compound & method & defect level above the valence band [meV] \\
\hline
ZnO (acceptor, Li on Zn site, for Li) & experiment & 280 \\
GaN (film, Mg-related deep level, approximate, annealed p-type film, for Mg, 298 K) & experiment & 350 \\
C (diamond, acceptor, natural type IIb, for B) & experiment & 368 \\
GaP (deep acceptor, Fe3+ (d5), for Fe) & experiment & 700 \\
Si (acceptor, B-doped Si, Poole-Frenkel corrected, assuming temperature-independent capture cross section, for Cd-related centre Cd(B1)) & experiment & 190 \\
Ge (acceptor, assignment to Cu-H not definitive, for Cu-H complex) & experiment & 175 \\
SiC (P63mc, 6H, acceptor, k2 site, for B) & experiment & 420 \\
ZnSe (acceptor, ion-implanted, for Na) & experiment & 100 \\
GaN (acceptor, Mg-related A2 state, less accurate, for Mg) & experiment & 240 \\
ZnSe (film, acceptor, extrapolated to infinite dilution, for N) & experiment & 114 \\
Ga2O3 (β, shallow acceptor, Ga vacancy-hydrogen complex, for H) & experiment & 42 \\
GaAs (for Ge) & experiment & 41 \\
Ga2O3 (β, acceptor, for H) & experiment & 42 \\
ZnO (film, acceptor, P-implanted film annealed at 750 C, for P) & experiment & 121 \\
CuInTe2 (acceptor, approximate value, for Te vacancy) & experiment & 15 \\
GaN (film, acceptor, hole density 3.9e17 cm-3 at 300 K, for Mg) & experiment & 215 \\
FeSi2 (Cmce, β, acceptor, Fe site, approximate, for Mn) & experiment & 100 \\
ZnSe (acceptor, MBE-grown, for N) & experiment & 110 \\
ZnSe (acceptor, shallower of two levels, approximate value, for P) & experiment & 85 \\
GaAs (acceptor, one of two levels, for Fe) & experiment & 380 \\
Si (substitutional acceptor, 0/-, for B) & experiment & 45 \\
SiC (F-43m, 3C, acceptor, for Ga, 4 K) & experiment & 343 \\
GaAs (acceptor, As site, for Si) & experiment & 30 \\
GaAs (acceptor, for Mn) & experiment & 110 \\
Ge (acceptor, ionization energy, for Ga) & experiment & 11 \\
InSb (acceptor, for Cd) & experiment & 9.9 \\
Ge (acceptor, neutral, substitutional, for Ga) & experiment & 11 \\
CdTe (acceptor complex, approximate, from shift of donor-acceptor pair band, for P-D complex, 1.8 K) & experiment & 45 \\
Al0.2Ga0.8As (film, hole trap, apparent thermal activation energy, LPE layer, for Cu) & experiment & 520 \\
Al0.15Ga0.85As (film, Cu-related hole trap, apparent activation energy, LPE, for Cu) & experiment & 490 \\
SiC (P63mc, 6H, acceptor, h-site, for B, 77 K) & experiment & 698 \\
InAs (film, acceptor, InMnAs alloy film, lowered by acceptor concentration of 1.5e18 cm-3, for Mn) & experiment & 17 \\